Reported measurements

Sr3Lu(PO4)3 (I-43d, powder, eulytite) was studied experimentally, and its unit cell equals a = 10.09 Å.
As measured, ZnO (P63mc, film, wurtzite, Al-doped, Al/Zn 0.01, sol-gel, annealed at 500 C) is found to have a unit cell of a = 3.24 Å, c = 5.19 Å.
HgBa2Ca2Cu3O8.18 (powder, Hg-1223) was studied experimentally, and its unit cell equals a = 3.85 Å, c = 15.78 Å.
As measured, Sr2TmSbO6 (tetragonal) is found to have a unit cell of a = 8.2 Å, c = 8.19 Å.